Laboratory data

[measured] K3PO3F2 (incongruent): melting point = 790 °C
[measured] AlCl3 (above the 1 atm sublimation temperature): melting point = 192.4 °C
[measured] Cs2NbOCl5: melting point = 642 °C
[measured] CaSn (incongruent): melting point = 987 °C
[measured] TlV3O8: melting point = 506 °C
[measured] P (yellow (white)): melting point = 44.1 °C
[measured] KSr2Nb5O15 (tetragonal tungsten bronze): melting point = 1470 °C
[measured] PCl5 (at 122 kPa, sublimes at 1 atm): melting point = 167 °C
[measured] PbGa6Te10 (incongruent): melting point = 725 °C
[measured] Ag8GeS6 (congruent): melting point = 940 °C
[measured] Al2O3 (hexagonal): melting point = 2049 °C
[measured] Fe2O3 (approximate): melting point = 1565 °C
[measured] Ca3ZnAl4O10: melting point = 1350 °C
[measured] CsGaCl4: melting point = 365 °C
[measured] CsNO3: melting point = 405.5 °C
[measured] K2Mo3O10 (anhydrous salt): melting point = 571 °C